{"formula": "PbTe (first transition, to intermediate high-pressure phase)", "source": "measured", "transition pressure [kbar]": 55}
{"formula": "RbI (Fm-3m, NaCl type, to CsCl type, 293 K)", "source": "measured", "transition pressure [kbar]": 5}
{"formula": "Mn2GeO4 (β, to δ phase (Sr2PbO4 structure), approximate, 1073 K)", "source": "measured", "transition pressure [kbar]": 60}
{"formula": "CaCO3 (R-3c, calcite, to aragonite, equilibrium pressure, approximate, 298 K)", "source": "measured", "transition pressure [kbar]": 4}
{"formula": "KCl (Fm-3m, NaCl structure, to CsCl structure (Pm3m))", "source": "measured", "transition pressure [kbar]": 19}
{"formula": "Ba (isostructural transition)", "source": "measured", "transition pressure [kbar]": 95}
{"formula": "ZnF2 (P42/mnm, rutile, to CaF2 type, approximate, 573 K)", "source": "measured", "transition pressure [kbar]": 80}
{"formula": "P (red, insulator to metallic state)", "source": "measured", "transition pressure [kbar]": 40}